Measured properties

## Ag (for In, 1033 K)
Experimental results
diffusion coefficient: 1.2e-09 cm²/s

## Ni (fcc, for H, 293 K)
Experimental results
diffusion coefficient: 2.95e-10 cm²/s

## Cu2S (for Se, 844 K)
Experimental results
diffusion coefficient: 1.1e-09 cm²/s

## Fe0.5Ni0.5 (self-diffusion (tracer) coefficient in homogeneous alloy, for Ni, 1473 K)
Experimental results
diffusion coefficient: 1.25e-10 cm²/s

## La0.9Sr0.1FeO3 (tracer, oxygen-deficient (3-delta), pO2 6.5 kPa, for O, 1173 K)
Experimental results
diffusion coefficient: 3e-09 cm²/s

## InAs0.6P0.4 (for Zn, 803 K)
Experimental results
diffusion coefficient: 1.34e-12 cm²/s

## Si (for Fe, 1373 K)
Experimental results
diffusion coefficient: 4e-06 cm²/s

## NaCl (for Cl, 976 K)
Experimental results
diffusion coefficient: 6.76e-10 cm²/s

## NaCl (for Cl, 1035 K)
Experimental results
diffusion coefficient: 2.52e-09 cm²/s

## Cu2Te (α, for Cu, 603 K)
Experimental results
diffusion coefficient: 3.59e-07 cm²/s

## Fe (Im-3m, α, for C, 773 K)
Experimental results
diffusion coefficient: 4.1e-08 cm²/s

## Si (for O, 1429 K)
Experimental results
diffusion coefficient: 1.6e-10 cm²/s